Cs₂CdGe₃S₈ is a wide-gap material. Its band gap is 3.38 eV. Another example is Ge₃Bi₂Te₆, with a band gap of approximately 0.24 eV.